| compound | nanoindentation hardness [GPa], measured |
|---|---|
| CrN (film, nanocrystalline arc-PVD coating on steel, 298 K) | 22.45 |
| Al12Mg17 (β, β precipitate in AZ61 alloy, 4 mN load) | 4.3 |